Experimental results

Hg2OCl (at 671 nm, terlinguaite, lithium line, greatest principal value) | measured | refractive index 2.7